Measured properties

Experiment gives Ca(UO2)2(PO4)2(H2O)8 (at 589 nm, autunite, least principal value) a refractive index of 1.553. Experiments find that Se (at 760 nm, isotropic form) has a refractive index of 2.61. Experiment gives (NH4)2Mg(SO4)2(H2O)6 (at 486.1 nm, boussingaultite, least principal value) a refractive index of 1.4771. Experiments find that Se (amorphous, at 589.3 nm, glassy) has a refractive index of 2.78. Experiments find that CaNb2O6 (at 589 nm, fersmite, natural mineral, about 6 wt% rare-earth oxides and 2 wt% TiO2, least principal value) has a refractive index of 2.07. Experiments find that Mn (at 578 nm, in vacuum) has a refractive index of 2.59. Experiment gives Sb2O4 (film, sol-gel coating) a refractive index of 1.9. Experiments find that CuAl4(SO4)(OH)12(H2O)3 (at 589 nm, chalcoalumite, middle principal value) has a refractive index of 1.525. Experiment gives Ca2Al1.89Fe1.11Si3O12(OH) (at 589 nm, epidote, least principal value) a refractive index of 1.726. Experiment gives TeO2 (amorphous, at 546.1 nm) a refractive index of 2.2. Experiments find that TiO2 (P42/mnm, rutile, green light, in the basal plane) has a refractive index of 2.649. Experiments find that KPb(UO2)7O5(OH)7(H2O)8 (P21/c, at 589 nm, gauthierite, middle principal value) has a refractive index of 1.815. Experiment gives K2SO4 (visible light, dry salt) a refractive index of 1.49. Experiments find that Ni (at 775 nm) has a refractive index of 2.37. Experiments find that FePO4(H2O)2 has a refractive index of 1.73. Experiment gives LiNbO3 (at 600 nm, in the basal plane) a refractive index of 2.2967.